| composition | monoclinic angle β [°], experimental |
|---|---|
| LiAs | 117.4 |
| AsSbS3 (getchellite) | 116.2 |
| Al5Sb3O14(OH)2 (bahianite) | 90.94 |
| Fe3(PO4)2(OH)2 (barbosalite) | 120.25 |
| Rb4Ge4S10 (monoclinic) | 106.1 |
| CuAl (η, monoclinic) | 55.04 |
| Li2ZnGeSe4 (monoclinic) | 90.063 |
| Na4Ti2Si8O22(H2O)5 (penkvilksite-1M) | 112.7 |
| Y2FeBe2Si2O10 (gadolinite, synthetic) | 90.4 |
| Ca3.6Na0.3K1.0Sr0.3Al9.5Si26.6O72(H2O)25.5 (heulandite) | 116.38 |
| S2N2 | 106.43 |
| LaCl3(H2O)7 (monoclinic) | 114.3 |
| TlMo2P3O13 (β) | 107.1 |
| NbS3 (monoclinic) | 97.5 |
| TlTbSe2 (monoclinic) | 110 |
| CaFe(SiO3)2 (hedenbergite) | 104 |